Measurements on SiO2 (low tridymite) yield a unit cell of a = 9.9 Å, b = 17.1 Å, c = 16.3 Å.
Measurements on HgV2O6 (low-temperature form) yield a unit cell of a = 9.58 Å, b = 3.644 Å, c = 6.655 Å.
Measurements on MgTi2O5 (pseudobrookite, Cmcm setting, 293 K) yield a unit cell of a = 3.744 Å, b = 9.736 Å, c = 9.987 Å.
Measurements on CaCu3Ti4O12 (Im-3, ceramic) yield a unit cell of a = 7.397 Å.
By experiment, one obtains for UN (cF8) a unit cell of a = 4.89 Å.
Measurements on Mg2Si2O6 (orthoenstatite) yield a unit cell of a = 18.225 Å, b = 8.814 Å, c = 5.174 Å.
By experiment, one obtains for BaPbO3 (monoclinic) a unit cell of a = 8.555 Å, b = 8.481 Å, c = 6.012 Å.
Measurements on Cd4GeS6 (monoclinic) yield a unit cell of c = 12.365 Å.
Measurements on Y2FeBe2Si2O10 (gadolinite, synthetic) yield a unit cell of a = 9.92 Å, b = 7.484 Å, c = 4.747 Å.
Measurements on NaGaGe3Se8 (monoclinic) yield a unit cell of a = 7.233 Å, b = 11.889 Å, c = 17.55 Å.
By experiment, one obtains for MnTe (P63/mmc, α, NiAs type, 298 K) a unit cell of a = 4.147 Å, c = 6.71 Å.
Measurements on Sr3Ce(PO4)3 (powder, Eu-doped, about 7% of cation sites) yield a unit cell of a = 10.169 Å.
By experiment, one obtains for NdS (Fm-3m, powder, rocksalt) a unit cell of a = 5.694 Å.
Measurements on ErInAu2 (Fm-3m, Heusler type, cubic cell doubled relative to CsCl cell, 298 K) yield a unit cell of a = 6.864 Å.
By experiment, one obtains for Cu2In4Te7 (F-43m, sphalerite) a unit cell of a = 6.16 Å.
Measurements on WAl12 (cubic) yield a unit cell of a = 7.58 Å.
By experiment, one obtains for B12As2 (rhombohedral) a unit cell of a = 6.16 Å, c = 11.93 Å.
By experiment, one obtains for Nd1.32Sr0.41Ce0.27CuO3.92 (P4/nmm, T*-type) a unit cell of a = 3.856 Å, c = 12.485 Å.
Measurements on Cu2GeS3 (α, monoclinic, monoclinic supercell description) yield a unit cell of a = 7.464 Å, b = 22.38 Å, c = 10.63 Å.
Measurements on La2CuO4 yield a unit cell of a = 3.8 Å.
Measurements on BaCl2 (orthorhombic) yield a unit cell of a = 9.352 Å, b = 7.839 Å, c = 4.715 Å.
By experiment, one obtains for ZnO (P63mc, film, wurtzite, nanogranular sputtered film annealed at 600 C) a unit cell of a = 3.248 Å, c = 5.207 Å.
By experiment, one obtains for AgErS2 (monoclinic AgYbS2 type) a unit cell of a = 7.63 Å, b = 7.63 Å, c = 11.92 Å.
By experiment, one obtains for LiEu4(BN2)3 (cubic) a unit cell of a = 7.425 Å.